- SiO2 (amorphous, fused quartz): Vickers hardness (measured) 725 kgf/mm²
- PbMn8O16 (coronadite): Vickers hardness (measured) 784 kgf/mm²
- Pt0.831Pd0.169 (polycrystal, annealed, approximate, Pt-10 wt% Pd): Vickers hardness (measured) 75 kgf/mm²
- La55Al25Ni20 (amorphous, bulk metallic glass): Vickers hardness (measured) 225 kgf/mm²
- Ag0.98Mn0.02 (polycrystal, annealed in Ar): Vickers hardness (measured) 106 kgf/mm²
- La (dhcp, 10 kg load): Vickers hardness (measured) 38 kgf/mm²
- PuBi (Fm-3m, NaCl type): Vickers hardness (measured) 120 kgf/mm²
- Mn3C (orthorhombic): Vickers hardness (measured) 1100 kgf/mm²
- Pt0.892Rh0.108 (annealed): Vickers hardness (measured) 65 kgf/mm²
- Cr3C2: Vickers hardness (measured) 2150 kgf/mm²
- ZrN (film, ion-plated coating, 2-8 um thick): Vickers hardness (measured) 2200 kgf/mm²
- HfN (film, fcc): Vickers hardness (measured) 2000 kgf/mm²
- Zr (polycrystal, plasma e-beam melted ingot; 682 ppm O, 10.4 ppm H): Vickers hardness (measured) 134 kgf/mm²
- CuPtBiS3 (P212121, lisiguangite, 25 g load; natural, about 14% Pd on Pt site): Vickers hardness (measured) 48.3 kgf/mm²
- MoSi2 (I4/mmm, MoSi2 type (C11b)): Vickers hardness (measured) 1260 kgf/mm²
- FeS2 (pyrite): Vickers hardness (measured) 1165 kgf/mm²
- Cr1.5Fe0.2 (Pm-3m, ferchromide, 100 g load): Vickers hardness (measured) 900 kgf/mm²
- Rh (electrodeposited): Vickers hardness (measured) 800 kgf/mm²
- Al6Si2O13 (mullite): Vickers hardness (measured) 1120 kgf/mm²
- Nb (wire annealed near 2200 C in vacuum): Vickers hardness (measured) 80 kgf/mm²
- VC (film, fcc): Vickers hardness (measured) 2800 kgf/mm²
- Y3Al5O12 (Ia-3d, garnet, 298 K): Vickers hardness (measured) 1700 kgf/mm²
- C (amorphous, film, a-C, dc magnetron sputtered at 10 W): Vickers hardness (measured) 2400 kgf/mm²
- Pt (fcc, annealed): Vickers hardness (measured) 40 kgf/mm²
- CuBiS2 (emplectite, natural mineral, mean, parallel to elongation): Vickers hardness (measured) 191 kgf/mm²
- SiC (ceramic): Vickers hardness (measured) 2400 kgf/mm²
- Mg12Nd (second-phase crystals in Mg alloy, 423 K): Vickers hardness (measured) 169 kgf/mm²
- Mo0.879W0.121 (411 K): Vickers hardness (measured) 123 kgf/mm²
- SiC (ceramic): Vickers hardness (measured) 1900 kgf/mm²
- CaB6: Vickers hardness (measured) 2740 kgf/mm²
- Si3N4 (ceramic, hot pressed, 0.1 kg load): Vickers hardness (measured) 1700 kgf/mm²
- C (Fd-3m, polycrystal, diamond, sintered): Vickers hardness (measured) 7000 kgf/mm²